{"formula": "ZnS", "source": "experimental", "electron affinity [eV]": 3.28}
{"formula": "MgO", "source": "experimental", "electron affinity [eV]": 1}
{"formula": "ZnO ((10-10) face, sputtered and annealed, extrapolated to time zero after annealing)", "source": "experimental", "electron affinity [eV]": 4.6}
{"formula": "CuInSe2 (p-type)", "source": "experimental", "electron affinity [eV]": 4.35}